SiO2 (quartz, at 273 or 293 K, along c) by measurement -> linear thermal expansion coefficient 7.4 10⁻⁶/K